Task: give the experimental result for ZnTe.
Answer: electronic permittivity 6.9

Q: What electronic permittivity has been measured for GaAs (cubic)?
A: 11.